Values from experiment

- Ca (β): heat of fusion (measured) 2.04 kcal/mol
- BrF3 (solid): heat of fusion (measured) 2.87 kcal/mol